Experimental results

## Au0.35Ni0.65 (polycrystal, for Au)
Measured results
activation energy of diffusion: 204.3 kJ/mol

## CeO2 (for O, 1123 to 1423 K)
Measured results
activation energy of diffusion: 103.7 kJ/mol

## Au0.717Cu0.283 (interdiffusion, for Cu, 659 to 827 K)
Measured results
activation energy of diffusion: 153.5 kJ/mol

## Ni (for C, 873 to 1673 K)
Measured results
activation energy of diffusion: 142.3 kJ/mol

## Ni3Al (Pm-3m, L1_2, for Al)
Measured results
activation energy of diffusion: 243 kJ/mol

## Fe (α, for Au, 1055 to 1174 K)
Measured results
activation energy of diffusion: 261 kJ/mol

## Si (Fd-3m, diamond cubic, for Si)
Measured results
activation energy of diffusion: 496 kJ/mol

## V0.01Zr0.99 (polycrystal, for V, 1166 to 1480 K)
Measured results
activation energy of diffusion: 106.88 kJ/mol

## Li (for Au, 300 to 441 K)
Measured results
activation energy of diffusion: 44.9 kJ/mol

## Fe (γ, interstitial diffusion, for H)
Measured results
activation energy of diffusion: 43 kJ/mol

## Al2O3 (for Al)
Measured results
activation energy of diffusion: 477 kJ/mol

## Ta (interstitial N, anelastic relaxation peak, 0.11% N, for N, 607 K)
Measured results
activation energy of diffusion: 156.9 kJ/mol

## CeO2 (Fm-3m, fluorite, oxygen pressure 2.1e4 Pa, for O)
Measured results
activation energy of diffusion: 104 kJ/mol

## Sn (for Sn, in the basal plane, 455 to 500 K)
Measured results
activation energy of diffusion: 108.4 kJ/mol

## Ni (chemical diffusion, dilute solute, for C, 1123 to 1373 K)
Measured results
activation energy of diffusion: 149.3 kJ/mol

## Ti (polycrystal, β, second (low-Q) term of two-exponential fit, for Sn, 1226 to 1868 K)
Measured results
activation energy of diffusion: 132.3 kJ/mol

## Al2O3 (ceramic, from creep rate assuming lattice diffusion control, MgO-doped, extrinsic, above about 1400 C, for Al)
Measured results
activation energy of diffusion: 577 kJ/mol

## PrPO4 (P21/c, monazite, 3He, synthetic, for He)
Measured results
activation energy of diffusion: 224 kJ/mol

## GaAs (for Mn, 1000 to 1300 K)
Measured results
activation energy of diffusion: 240 kJ/mol

## Ti (polycrystal, β, for Al, 1223 to 1573 K)
Measured results
activation energy of diffusion: 150 kJ/mol

## Fe (Im-3m, polycrystal, α, for Ag, 1021 to 1161 K)
Measured results
activation energy of diffusion: 288.9 kJ/mol

## Fe92Co8 (polycrystal, for Co, 1233 to 1493 K)
Measured results
activation energy of diffusion: 321.5 kJ/mol

## Ag0.9947Sb0.0053 (for Ag, 823 to 1173 K)
Measured results
activation energy of diffusion: 182.1 kJ/mol

## UO2 (for Th, 1473 to 1773 K)
Measured results
activation energy of diffusion: 410.3 kJ/mol

## Ni (volume diffusion, 63Ni tracer, for Ni, 1422 to 1663 K)
Measured results
activation energy of diffusion: 276.1 kJ/mol

## Pb (for Na, 490 to 520 K)
Measured results
activation energy of diffusion: 119 kJ/mol

## Cu (for Al, 985 to 1270 K)
Measured results
activation energy of diffusion: 185 kJ/mol

## W (for Re, 2373 to 2673 K)
Measured results
activation energy of diffusion: 590.3 kJ/mol

## ZrSiO4 (zircon, for U)
Measured results
activation energy of diffusion: 726 kJ/mol

## Pr7O12 (for O, 1103 to 1203 K)
Measured results
activation energy of diffusion: 75.764 kJ/mol

## Rb (bcc, for Rb)
Measured results
activation energy of diffusion: 39.3 kJ/mol

## TaNi8 (chemical interdiffusion in the compound, for Ni, 1423 to 1573 K)
Measured results
activation energy of diffusion: 334.1 kJ/mol